Laboratory data

Task: give the experimental result for CaZrSi6O15(H2O)2.5 (armstrongite).
Answer: unit cell a = 14.04 Å, b = 14.16 Å, c = 7.81 Å